{"formula": "U2N3 (β)", "source": "measured", "Curie-Weiss temperature [K]": 162}